Measured properties

- Zr(SO4)2(H2O)4 (Fddd, orthorhombic): density (lab-measured) 2.8 g/cm³
- CaCl2(H2O)6 (antarcticite, 277 K): density (lab-measured) 1.7 g/cm³
- CaF2 (Eu-doped): density (lab-measured) 3.2 g/cm³
- TlClO4 (orthorhombic): density (lab-measured) 4.9 g/cm³
- MgAl2O4 (Fd-3m, spinel): density (lab-measured) 3.6 g/cm³
- As: density (lab-measured) 5.7 g/cm³
- ErCl3 (C2/m): density (lab-measured) 3.8 g/cm³
- CaCO3 (R-3c, calcite, listed as specific gravity): density (lab-measured) 2.7 g/cm³
- SrCO3 (Pnma, strontianite): density (lab-measured) 3.7 g/cm³
- KIO4 (tetragonal, 288 K): density (lab-measured) 3.6 g/cm³
- Ba(ClO3)2(H2O) (listed as specific gravity): density (lab-measured) 3.2 g/cm³
- Ni: density (lab-measured) 8.8 g/cm³
- NiFe2O4 (Fd-3m, trevorite, spinel, natural mineral): density (lab-measured) 5.2 g/cm³
- K2EuGeSe5 (monoclinic, 167 K): density (lab-measured) 4.4 g/cm³
- CaMg(CO3)2 (R-3, dolomite, natural, analysed, nearly pure): density (lab-measured) 2.9 g/cm³
- Cu5FeS4 (high-bornite, cubic, X-ray density, 513 K): density (lab-measured) 5 g/cm³
- TlHgAs3S6 (P21/c, simonite, calculated from cell): density (lab-measured) 5 g/cm³
- MgHPO4(H2O)3 (newberyite, specific gravity of mineral): density (lab-measured) 2.1 g/cm³
- CeBr3: density (lab-measured) 5.2 g/cm³
- KNa3Mg4Si12O30 (P6/mcc, eifelite, natural crystal, partly Mg-substituted): density (lab-measured) 2.7 g/cm³
- TeO3 (α): density (lab-measured) 5.1 g/cm³
- S (monoclinic): density (lab-measured) 2 g/cm³
- C (C60 fullerite, fcc): density (lab-measured) 1.7 g/cm³
- TiB (ceramic, nanostructured, hot-pressed): density (lab-measured) 4.5 g/cm³